Values from experiment

RbClO4 (Pnma, at 589 nm, orthorhombic, least principal value) | measured | refractive index 1.4692
KGd(SO4)2(H2O) (at 589 nm, greatest principal value) | measured | refractive index 1.596
CaF2 (film, at 9000 nm, e-beam evaporated film) | measured | refractive index 1.32
MgO (film, at 550 nm, wavelength approximate) | measured | refractive index 1.74